HfSi2 (orthorhombic, 50 gf load) | experimental | microindentation hardness 930 kgf/mm²
TaC0.99 (load 50 g) | experimental | microindentation hardness 1720 kgf/mm²
CdIn2Se4 (P-42m) | experimental | microindentation hardness 300 kgf/mm²
FeS2 (pyrite, natural mineral, mean value) | experimental | microindentation hardness 1160 kgf/mm²
Mg7Zn3 (25 g load, matrix phase in as-solidified alloy, 27.7 at.% Zn) | experimental | microindentation hardness 322 kgf/mm²
Ta2Be17 (hexagonal) | experimental | microindentation hardness 1120 kgf/mm²
Nb0.976O0.024 (H50, oxygen dissolved in Nb wire) | experimental | microindentation hardness 350 kgf/mm²
VN0.87 (load 100 g) | experimental | microindentation hardness 1060 kgf/mm²
ZrC0.97 (load 50 g) | experimental | microindentation hardness 2950 kgf/mm²
WB (50 g load) | experimental | microindentation hardness 3700 kgf/mm²
PrB6 (100 g load) | experimental | microindentation hardness 2470 kgf/mm²
TaSi2 (120 g load) | experimental | microindentation hardness 1200 kgf/mm²